Experimental results

| compound | surface energy [J/m²], measured |
|---|---|
| BaF2 ((111) face, 77 K) | 0.28 |
| KCl (Fm-3m, (100) face, NaCl structure) | 0.11 |
| CaF2 (solid-vapour) | 0.45 |
| BaF2 (78 K) | 0.28 |
| KCl ((001) face, extrapolated to 0 K, 0 K) | 0.173 |
| MgO ((001) face, extrapolated to 0 K, 0 K) | 1.15 |
| KCl (Fm-3m, (100) face, NaCl structure) | 0.2 |
| CaCO3 (R-3c, (10-11) face, calcite) | 0.23 |